Values from experiment

Experiments find that Pr (for Ag, 1070 to 1190 K) has a diffusion prefactor D0 of 0.032 cm²/s.
Experiment gives Si (interstitial oxygen, for O) a diffusion prefactor D0 of 0.07 cm²/s.
Experiments find that Pu (ε, chemical diffusion, 0.48-2.6 at% Ga, for Ga, 833 to 913 K) has a diffusion prefactor D0 of 0.00053 cm²/s.
Experiments find that MgO (tracer, doped with 330 ppm Cr, pO2 1 torr, for O, 1107 to 1273 K) has a diffusion prefactor D0 of 1.5e-08 cm²/s.
Experiments find that Ni (for Sn, 1242 to 1642 K) has a diffusion prefactor D0 of 4.56 cm²/s.
Experiment gives ZrO1.994 (for O, 973 to 1273 K) a diffusion prefactor D0 of 0.0011 cm²/s.
Experiment gives KAlSi3O8 (sanidine, for He, 453 to 1123 K) a diffusion prefactor D0 of 0.00046 cm²/s.
Experiment gives Co (polycrystal, for Fe, 1223 to 1643 K) a diffusion prefactor D0 of 0.11 cm²/s.
Experiment gives Cu (fcc, for D, 720 to 1200 K) a diffusion prefactor D0 of 0.0073 cm²/s.
Experiment gives Al2O3 (high temperature, for O) a diffusion prefactor D0 of 1900 cm²/s.
Experiments find that Fe (α, for H) has a diffusion prefactor D0 of 0.002 cm²/s.
Experiment gives Al (chemical diffusion from 5.51 at.% Mg alloy, for Mg, 686 to 850 K) a diffusion prefactor D0 of 0.12 cm²/s.